Reported measurements

composition, source, breakdown field [MV/cm]
"KCl (dc, 0.014 cm thick, 298 K)", experimental, 1.11